Experimental results

| compound | unit cell, measured |
|---|---|
| EuOs4P12 (Im-3, filled skutterudite) | a = 8.079 Å |
| Ca4Al6Si6O24CO3 (meionite, 298 K) | a = 12.174 Å |
| CaAl2Si2O8 (orthorhombic (synthetic anorthite)) | a = 8.22 Å, b = 8.6 Å, c = 4.83 Å |
| La2CuO4 (orthorhombic distorted K2NiF4 type) | a = 5.366 Å |
| CuAg7HgPb7Sb24S48 (andreadiniite) | c = 12.979 Å |
| Pd3Pb2Te2 (pašavaite) | a = 8.599 Å, b = 5.938 Å, c = 6.317 Å |
| Cd2V2O7 | a = 7.077 Å, b = 8.996 Å, c = 4.976 Å |
| Co2SiO4 (β, 300 K) | a = 8.337 Å, b = 11.522 Å, c = 5.753 Å |
| Ge (Fd-3m, diamond structure) | a = 5.62 Å |
| Fe0.46Pt0.54 (P4/mmm, film, L1_0, epitaxial (001) film on MgO, order parameter 0.89) | a = 3.87 Å, c = 3.721 Å |
| MoO3 (orthorhombic, Pbnm setting) | a = 3.963 Å, b = 13.855 Å, c = 3.696 Å |
| Bi14ThFe4Ti8O45 | a = 5.43 Å, b = 5.445 Å, c = 41.28 Å |
| V4C3 (R-3m, laitakarite type) | a = 2.917 Å, c = 27.83 Å |
| Zr2Si (D8_8 or C16) | a = 6.56 Å |
| Pa2O5 (hexagonal) | a = 3.817 Å, c = 13.22 Å |
| Mg2(PO4)F (magniotriplite, I2/a setting) | a = 12.035 Å, b = 6.432 Å, c = 9.799 Å |